Laboratory data

formula & method & Young's modulus [GPa] \\
\hline
Ta (polycrystal, 99.96% purity, vacuum-recrystallized, 293 K) & experiment & 186 \\
CsCdBr3 (P63/mmc, hexagonal, in the basal plane) & experiment & 22 \\
Fe80B20 (amorphous) & experiment & 167 \\
BeO (ceramic, dense-sintered, 293 K) & experiment & 304 \\
Tm (P63/mmc, hcp) & experiment & 75 \\
Bi (rhombohedral, approximate, varies with texture, 298 K) & experiment & 34 \\
ZrO2 (ceramic, monoclinic) & experiment & 240 \\
Yb0.35Co4Sb12 (polycrystal, skutterudite, n-type, nanograined bulk) & experiment & 137 \\
H2O (ice, 269 K) & experiment & 9.6 \\
Si (film, polycrystalline (polysilicon) MEMS film) & experiment & 139 \\
Si3N4 (amorphous, film, LPCVD, approximate) & experiment & 270 \\
Ge33As12Se55 (amorphous) & experiment & 22 \\
H2O (P63/mmc, polycrystal, ice Ih) & experiment & 9.1 \\
Al2O3 (alpha, ceramic fiber, tensile modulus, 298 K) & experiment & 380 \\
Co0.5049Al0.4930 (Pm-3m, polycrystal, B2, 298 K) & experiment & 298 \\
Si3N4 (ceramic, hot pressed, 298 K) & experiment & 314 \\
Nd2Ce2O7 (ceramic, C-type rare earth structure, 94.6% dense pellet, likely corrected to full density) & experiment & 126 \\
Cu (oxygen-free, hardened) & experiment & 120 \\
SiO2 (amorphous, fused quartz) & experiment & 69 \\
BaSO4 (Pnma, polycrystal, barite, natural massive barite) & experiment & 58 \\
MgAl2O4 (ceramic) & experiment & 258 \\
Au (minimum over crystal directions) & experiment & 40 \\
C (film, diamond, polycrystalline CVD coating on SiC fibre core, core modulus taken as 370 GPa) & experiment & 877 \\
TiC & experiment & 480 \\